Experiments find that TlBr (Pm-3m) has a density of 7.5 g/cm³.